Laboratory data

In the laboratory, TiC (cubic face-centered, effective work function, 1800 K) shows a work function of 4.2 eV.

In the laboratory, Zn (value at 0 K) shows a work function of 4.3 eV.

According to lab measurements, Re (1600 to 2200 K) has a work function of 4.8 eV.

In the laboratory, Cu (Fm-3m, (100) face, fcc) shows a work function of 4.59 eV.

According to lab measurements, RuO2 (film, gate electrode film) has a work function of 5.1 eV.

According to lab measurements, Au ((100) face, fcc) has a work function of 5.47 eV.

In the laboratory, Mn shows a work function of 4 eV.

In the laboratory, Ag shows a work function of 4.74 eV.